Band gap
- Na0.5Bi2.5Nb2O9: 3.46 eV
- BaNbO₂N: 1.7 eV
- Nb₂GeC: 0 eV
- NbO: 0 eV